[measured] CaMgSiO4 (monticellite (olivine), 298 K): elastic constant C55 = 56 GPa
[measured] Al2SiO5 (sillimanite, 298 K): elastic constant C55 = 81 GPa
[measured] Mn2SiO4 (olivine, 298 K): elastic constant C55 = 56 GPa
[measured] Li2SO4(H2O) (monoclinic, 298 K): elastic constant C55 = 16 GPa
[measured] BaSO4 (barite, 298 K): elastic constant C55 = 29 GPa
[measured] NaAlSi3O8 (low albite, x2 parallel to b, x1 perpendicular to b and c): elastic constant C55 = 27 GPa